Experimental results

formula, source, superconducting temperature [K]
"ZrV2 (Cu2Mg type, approximate value)", experimental, 8
La (fcc), experimental, 5.9
Ga, experimental, 1.078
"Pd0.55Cu0.45H (Fm-3m, NaCl type, approximate value)", experimental, 16.6
"Ba8Si46 (clathrate, prepared under high pressure)", experimental, 8
"Sc21.667Zr21.667Nb21.667Rh17.5Pd17.5 (Pm-3m, CsCl type, approximate value)", experimental, 9.3
Nb0.63Ir0.37, experimental, 2.4
KHgC12 (stage 3), experimental, 1.94